SiC (P63mc, ceramic, 6H, hot-pressed with small BeO addition, >99% dense, minor 4H and 15R, 273 to 673 K) by measurement -> linear thermal expansion coefficient 3.7 10⁻⁶/K